Measured properties

formula, source, piezoelectric coefficient d31 [pC/N]
"Ba2NaNb5O15 (orthorhombic, 296 K)", experimental, -7
"PbZr0.62Ti0.38O3 (ceramic, sintered in air, poled at 4 MV/m)", experimental, -13
"PbTi0.392Zr0.539V0.049Cd0.01W0.01O3 (ceramic, poled)", experimental, -105
"BaTiO3 (ceramic, grain size about 2 um)", experimental, -185